Measured properties

Experiments find that V2O5 (film, polycrystalline, pulsed laser deposited at 470-520 K) has a band gap of 2.52 eV.

Experiments find that TmSe0.60Te0.40 (4f-5d gap) has a band gap of 0.04 eV.

Experiments find that Al2O3 (ceramic, hR10, >99% purity) has a band gap of 8.7 eV.

Experiment gives SiC (P63mc, 6H, exciton energy gap, at 4.2 or 6 K) a band gap of 3.02 eV.

Experiments find that InP (low temperature, compared with 4.2 K photoluminescence) has a band gap of 1.42 eV.

Experiments find that BN (hexagonal) has a band gap of 6.0 eV.

Experiments find that LiInSe2 (Pna21, orthorhombic, direct) has a band gap of 2.86 eV.

Experiments find that C (diamond, indirect) has a band gap of 5.49 eV.

Experiment gives SiC (α (hexagonal), electrical gap, electrical conductivity) a band gap of 2.8 eV.

Experiment gives Sm2S3 a band gap of 2.6 eV.

Experiment gives InP (direct, low temperature) a band gap of 1.43 eV.

Experiment gives BaSnO3 (indirect, undoped, extrapolated absorption edge, optical absorption, 297 K) a band gap of 2.99 eV.

Experiment gives GaN (P63mc, wurtzite) a band gap of 3.37 eV.

Experiments find that CuInS2 (film, from solar cell spectral response edge) has a band gap of 1.5 eV.

Experiments find that GaAs (F-43m, zincblende, close to 0 K, 0 K) has a band gap of 1.52 eV.

Experiment gives AlN a band gap of 6.03 eV.